GeMnNi (P63/mmc, Ni2In type) was studied experimentally, and its unit cell equals a = 4.066 Å, c = 5.392 Å. Pb3Bi2S6 (lillianite, orthorhombic, natural mineral) was studied experimentally, and its unit cell equals c = 4.122 Å. ErCo0.47Ge2 (CeNiSi2 type) was studied experimentally, and its unit cell equals a = 4.078 Å, b = 15.86 Å, c = 3.985 Å. As measured, LaY2Ni10Mn0.5 (R-3m, Gd2Co7 type) is found to have a unit cell of a = 5.01 Å, c = 36.46 Å.